| formula | magnetic order, measured |
|---|---|
| CsMnCl3(H2O)2 | antiferromagnetic |
| FeMn (γ, disordered alloy) | antiferromagnetic |